Values from experiment

By experiment, one obtains for TeAuCl7 (P-1, shortest of four Au-Cl bonds, for Au-Cl) a bond length of 2.266 Å.

Measurements on ReI3 (shorter metal-metal bond in Re3 cluster, for Re-Re) yield a bond length of 2.44 Å.

Measurements on Sn2(S2O4)2 (shortest of four Sn-X bonds, for Sn-O) yield a bond length of 2.24 Å.

Measurements on Al (Fm-3m, fcc, stated as at the melting point, for Al-Al) yield a bond length of 2.86 Å.

By experiment, one obtains for Al2SiO5 (P-1, kyanite, Al(II) site, sixfold coordinated, for Al-O) a bond length of 1.92 Å.

By experiment, one obtains for YBa2Cu3O7 (Ba-O(4) apical oxygen distance, for Ba-O) a bond length of 2.74 Å.

By experiment, one obtains for NaAlSi3O8 (high albite (feldspar), mean of 9 bonds, for Na-O) a bond length of 2.807 Å.

By experiment, one obtains for P4S7 (shorter of two P-S bond types, for P-S) a bond length of 1.95 Å.

Measurements on XeF2 (tetragonal, for Xe-F) yield a bond length of 2 Å.

By experiment, one obtains for CaRuO3 (Cmcm, post-perovskite (CaIrO3 type), average over octahedron, for Ru-O) a bond length of 2.008 Å.

By experiment, one obtains for VO2 (rutile type, other two of the six M-X bonds, for V-O) a bond length of 1.933 Å.

By experiment, one obtains for Ge (P43212, ST-12, shortest of three slightly different bonds, for Ge-Ge) a bond length of 2.48 Å.

Measurements on MgSiO3 (mean Si-O distance in the silicate tetrahedra, for Si-O) yield a bond length of 1.636 Å.

By experiment, one obtains for CsMnBr3 (P63/mmc, CsNiCl3 type, for Mn-Br) a bond length of 2.683 Å.

By experiment, one obtains for Na2Mg(B6O8(OH)4)2(H2O)4 (P21/c, aristarainite, mean, tetrahedral B, for B-O) a bond length of 1.47 Å.

By experiment, one obtains for HgO (for Hg-O) a bond length of 2.05 Å.

By experiment, one obtains for NiNb3S6 (P6322, ordered 2s-NbS2 type, Nb(1) site, for Nb-S) a bond length of 2.47 Å.

By experiment, one obtains for AlO(OH) (diaspore, mean over the six bonds of the octahedral site, for Al-O) a bond length of 1.915 Å.

Measurements on CsI3 (shortest contact, for Cs-I, 113 K) yield a bond length of 3.709 Å.

Measurements on Cu4Te3 (for Cu-Te) yield a bond length of 2.65 Å.

Measurements on InSn2I5 (shortest of four Sn-X bonds, for Sn-I) yield a bond length of 3.05 Å.

By experiment, one obtains for C (graphite, within the layer, for C-C) a bond length of 1.418 Å.

By experiment, one obtains for CuTe (vulcanite, for Te-Te) a bond length of 3.16 Å.

By experiment, one obtains for NaAlSi3O8 (high albite, mean over T2m tetrahedron, disordered Si/Al, Amelia, for (Si,Al)-O) a bond length of 1.643 Å.